Reported measurements

Task: give the experimental result for Mn(H2O)6SnCl6 (J6_1 type).
Answer: unit cell a = 10.66 Å, c = 11.06 Å

Q: What unit cell has been measured for C16AsF5 (stage II graphite intercalation compound, hexagonal, graphite in-plane subcell; nominal composition, intercalant partly AsF6-)?
A: a = 2.46 Å.

Q: What unit cell has been measured for LiInS2 (annealed, rose-coloured)?
A: c = 6.484 Å.

Task: give the experimental result for MnLi2(PO3)4.
Answer: unit cell a = 9.248 Å, b = 10.09 Å, c = 9.403 Å

Q: What unit cell has been measured for BaTm0.5Pa0.5O3 ((NH4)3FeF6 type)?
A: a = 8.692 Å.

Task: give the experimental result for ZrSe2 (octahedral coordination).
Answer: unit cell a = 3.77 Å, c = 6.138 Å

Q: What unit cell has been measured for Eu1.85Ce0.15Cu0.99Fe0.01O4 (I4/mmm, polycrystal, T' (tetragonal))?
A: a = 3.907 Å, c = 11.849 Å.

Task: give the experimental result for CrOCl (bulk).
Answer: unit cell a = 3.863 Å, b = 3.182 Å, c = 7.694 Å

Task: give the experimental result for Pd0.89Ta2S5 (Nb2Pd0.71Se5 type).
Answer: unit cell a = 12.204 Å, b = 3.269 Å, c = 15.183 Å

Task: give the experimental result for Al6(BO3)5F3 (P63/m).
Answer: unit cell a = 8.552 Å, c = 8.187 Å

Q: What unit cell has been measured for Eu0.6Gd0.4FeO3 (orthorhombic, 298 K)?
A: a = 5.36 Å, b = 5.607 Å, c = 7.671 Å.

Task: give the experimental result for In10Pb5.5Fe1.5S22 (monoclinic).
Answer: unit cell a = 14.558 Å, b = 3.866 Å, c = 15.558 Å

Q: What unit cell has been measured for Mn3(PO4)2(OH)2(H2O)4 (bermanite)?
A: a = 5.425 Å, b = 19.21 Å, c = 5.425 Å.

Task: give the experimental result for UCo2 (Fd-3m, C15).
Answer: unit cell a = 6.992 Å

Task: give the experimental result for AlSb.
Answer: unit cell a = 6.126 Å

Q: What unit cell has been measured for Yb5S(SiO4)3 (hexagonal structure)?
A: a = 9.724 Å, c = 6.485 Å.

Task: give the experimental result for RbFeF4 (α, orthorhombic, 298 K).
Answer: unit cell b = 7.632 Å

Task: give the experimental result for Al2BeO4 (chrysoberyl).
Answer: unit cell a = 5.48 Å, b = 4.43 Å, c = 9.41 Å

Q: What unit cell has been measured for V2O5?
A: a = 11.544 Å, b = 3.571 Å, c = 4.383 Å.

Task: give the experimental result for Tb2Ti2O7 (Fd-3m).
Answer: unit cell a = 10.148 Å

Q: What unit cell has been measured for Au42In42Yb16 (1/1 approximant, Tsai-type)?
A: a = 15.4 Å.

Q: What unit cell has been measured for Na2Fe(SO4)2(OH)(H2O)3 (sideronatrite)?
A: a = 7.27 Å, b = 20.5 Å, c = 7.15 Å.

Q: What unit cell has been measured for Li3P (P63/mmc, Na3As type)?
A: a = 4.264 Å, c = 7.579 Å.

Q: What unit cell has been measured for LaCoO3 (perovskite, cubic or pseudocubic perovskite cell; oxygen content given as 3-x)?
A: a = 3.82 Å.